Measured properties

When BaTiTe3O9 (ceramic, microwave frequency, single-phase ceramic) is measured, the static permittivity is 29.
When BaO (at 248 and 333 K, 600 MHz) is measured, the static permittivity is 34.
Researchers measured Ge (at high frequency) and found that its static permittivity is 16.
Researchers measured C (Fd-3m, diamond, at high frequency) and found that its static permittivity is 5.7.